Hg2Mg
Band gap: 0 eV

AgMg
Band gap: 0 eV

copper magnesium tin sulfide
Band gap: 1.6 eV

MgDy2S4
Band gap: 2.38 eV

magnesium cobalt hydride
Band gap: 2.0 eV

trimagnesium diarsenide
Band gap: 2.6 eV